compound & method & electronic permittivity \\
\hline
Na0.02Ca0.98Al1.98Si2.02O8 (plagioclase, optical frequencies, natural mineral) & experiment & 2.51 \\
ZnS (cubic) & experiment & 5.14 \\
RbI (table mostly at 300 K) & experiment & 2.6 \\
ZrSiO4 (I41/amd, zircon, along c) & experiment & 3.8 \\